| composition | standard entropy [J/(mol K)], experimental |
|---|---|
| ThC1.94 (298 K) | 68.49 |
| PdS2 (298 K) | 80 |
| CaHPO4 (298 K) | 111 |
| Ni2B (tetragonal, 298 K) | 66.3 |
| BaCl2 (α, 298.15 K) | 123.67 |
| CoAl2O4 (298 K) | 101.7 |
| AgNO2 (298 K) | 128 |
| Nd14W4O33 | 1439 |
| Lu (P63/mmc, hcp, 298.15 K) | 50.96 |
| K (bcc, 298 K) | 64.4 |
| NH4HSe (derived from reaction data, 298.15 K) | 102.77 |
| V5O9 (298 K) | 258.74 |
| LiNO3(H2O)3 (298 K) | 223 |
| CoCl2 (298 K) | 107 |
| AgIO3 (298.15 K) | 156.9 |
| AlI3 (298 K) | 195.9 |